As measured, Bi (in the basal plane, 373 K) is found to have a Seebeck coefficient of -55.4 μV/K.
As measured, CrB is found to have a Seebeck coefficient of -0.94 μV/K.
As measured, V5O9 (metallic phase above the metal-semiconductor transition, rounded characteristic value) is found to have a Seebeck coefficient of -20 μV/K.
As measured, VC0.42 (hexagonal) is found to have a Seebeck coefficient of 2 μV/K.
Al62.5Cu24.5Fe13 (icosahedral quasicrystal, 298 K) was studied experimentally, and its Seebeck coefficient equals 44 μV/K.
NbN0.75 was studied experimentally, and its Seebeck coefficient equals -4.2 μV/K.
Sn0.98Cu0.02Se (polycrystal, 1.8e+20 carriers per cm³, p-type, 773 K) was studied experimentally, and its Seebeck coefficient equals 238.6 μV/K.
YSi was studied experimentally, and its Seebeck coefficient equals -2.5 μV/K.
As measured, Pt (373 K) is found to have a Seebeck coefficient of -7.3 μV/K.
Ba7.81Ga15.72Si29.83 (6.3e+21 carriers per cm³, type I clathrate, n-type, 298 K) was studied experimentally, and its Seebeck coefficient equals -35 μV/K.
As measured, Co2MnSi (300 K) is found to have a Seebeck coefficient of -7 μV/K.
As measured, Ti (100 K) is found to have a Seebeck coefficient of -2 μV/K.
Os (older Pb reference scale, 80 K) was studied experimentally, and its Seebeck coefficient equals -2.2 μV/K.
As measured, Pb (100 K) is found to have a Seebeck coefficient of -0.58 μV/K.
Na1.5Co2O4 (polycrystal) was studied experimentally, and its Seebeck coefficient equals 104 μV/K.
As measured, Cu0.58Ni0.42 (constantan) is found to have a Seebeck coefficient of -41.5 μV/K.